Measured properties

Researchers measured BaNi2Al1.2Fe14.8O27 (polycrystal, W-type) and found that its Curie temperature is 730 K. Researchers measured EuB6 (Pm-3m, upper of two ferromagnetic transitions) and found that its Curie temperature is 15 K. Researchers measured Co2MnAl (Fm-3m, L2_1) and found that its Curie temperature is 700 K. Researchers measured SmMnSi2 (TbFeSi2 type, Mn sublattice ordering) and found that its Curie temperature is 464 K.